Experimental results

Ni50.3Mn28.5Ga21.2 (14M martensite) | measured | saturation magnetisation 0.573 T
HoFeO3 (orthoferrite (perovskite), weak net moment of canted antiferromagnet, 298 K) | measured | saturation magnetisation 0.00917 T
Y3Ga0.6In0.3Fe4.1O12 (garnet, 293 K) | measured | saturation magnetisation 0.093 T
MnAl (P4/mmm, film, L1_0, without Co substitution) | measured | saturation magnetisation 0.704 T